Measured properties

Researchers measured Al (at 495.9 nm) and found that its extinction coefficient is 5.84.

Researchers measured Pd (film, at 302.1 nm, evaporated) and found that its extinction coefficient is 2.

When Si (at 632.8 nm, virgin silicon, 298 K) is measured, the extinction coefficient is 0.02.

Researchers measured Ta2O5 (amorphous, film, at 300 nm) and found that its extinction coefficient is 0.008.

When Cu (at 326.25 nm) is measured, the extinction coefficient is 1.81.

Researchers measured Cr5Si3 (film, at 399.9 nm, polycrystalline film) and found that its extinction coefficient is 1.451.

When Ti (film, at 546 nm) is measured, the extinction coefficient is 3.33.

When B (R-3m, polycrystal, at 650 nm, beta-rhombohedral, 298 K) is measured, the extinction coefficient is 0.6.

Researchers measured TiO2 (film, at 640 nm, ALD film, 60 nm thick, 338 K) and found that its extinction coefficient is 0.001046.

When C (film, at 2500 nm, indicative) is measured, the extinction coefficient is 0.025.

Researchers measured Pt (at 7000 nm) and found that its extinction coefficient is 24.9.

Researchers measured Na (film, at 578 nm, vacuum deposited) and found that its extinction coefficient is 2.59.

When Cu (at 532 nm, 298 K) is measured, the extinction coefficient is 2.58.

Researchers measured Ag (at 633 nm) and found that its extinction coefficient is 4.18.

Researchers measured SiO (amorphous, at 10600 nm, 298 K) and found that its extinction coefficient is 0.8.

When Au (at 1000 nm, 298 K) is measured, the extinction coefficient is 6.3854.